Reported measurements

## Fe3C (cementite)
Experimental results
magnetic order: ferromagnetic

## NiFe0.3Cr1.7O4 (spinel, Yafet-Kittel type, non-collinear, 4.2 K)
Experimental results
magnetic order: ferrimagnetic

## Al65.5Pd15Mn15B4.5 (icosahedral quasicrystal)
Experimental results
magnetic order: ferromagnetic

## AgCrO2 (R-3m, delafossite, 120° spin structure)
Experimental results
magnetic order: antiferromagnetic

## SmH2
Experimental results
magnetic order: antiferromagnetic

## NpMn2Si2 (I4/mmm, ThCr2Si2 type)
Experimental results
magnetic order: ferromagnetic

## Eu6Cd5
Experimental results
magnetic order: antiferromagnetic

## CoO (rock salt)
Experimental results
magnetic order: antiferromagnetic

## La0.83Sr0.13MnO2.98 (rhombohedral perovskite)
Experimental results
magnetic order: ferromagnetic

## Ho2O2SO4 (canted, moments in ac plane)
Experimental results
magnetic order: antiferromagnetic

## Pr (P63/mmc, dhcp, complex structure)
Experimental results
magnetic order: antiferromagnetic

## FeRh (Pm-3m, CsCl-type, below about 350 K; ferromagnetic above)
Experimental results
magnetic order: antiferromagnetic

## Pr0.75Gd0.25B4
Experimental results
magnetic order: antiferromagnetic

## Co75P25 (amorphous, electrodeposited)
Experimental results
magnetic order: ferromagnetic

## Al0.25CoCrFeNi (fcc, homogenised, 5 K)
Experimental results
magnetic order: ferromagnetic

## TbSb
Experimental results
magnetic order: antiferromagnetic

## Ni3(Cr(CN)6)2(H2O)15 (polycrystal)
Experimental results
magnetic order: ferromagnetic

## Mn3Ge (P63/mmc, hexagonal DO19, triangular, weak net moment)
Experimental results
magnetic order: antiferromagnetic

## Ce3PtIn11 (below the second magnetic transition TN2)
Experimental results
magnetic order: antiferromagnetic

## Mn2.85Ga1.15 (P63/mmc, DO19, triangular spin structure)
Experimental results
magnetic order: antiferromagnetic

## YFe0.98Co0.01Ti0.01O3 (polycrystal)
Experimental results
magnetic order: antiferromagnetic

## Mn3SnC (antiperovskite)
Experimental results
magnetic order: ferrimagnetic

## Co (β)
Experimental results
magnetic order: ferromagnetic

## La0.65Ca0.35MnO3 (Pnma, polycrystal, orthorhombic perovskite)
Experimental results
magnetic order: ferromagnetic

## Gd (hcp)
Experimental results
magnetic order: ferromagnetic

## ErBa2Cu3O7 (Er sublattice, moments along b)
Experimental results
magnetic order: antiferromagnetic

## Gd2.3Tb0.7Fe5O12 (Ia-3d, garnet)
Experimental results
magnetic order: ferrimagnetic

## Ga0.7Fe1.3O3 (Pna21, orthorhombic)
Experimental results
magnetic order: ferrimagnetic

## Fe9(PO4)O8
Experimental results
magnetic order: antiferromagnetic

## Cr (spin density wave)
Experimental results
magnetic order: antiferromagnetic

## FeS (NiAs type, stoichiometric, 50 at% Fe)
Experimental results
magnetic order: antiferromagnetic

## Fe (Fm-3m, γ (fcc), small-volume state, lattice constant below 0.364 nm)
Experimental results
magnetic order: antiferromagnetic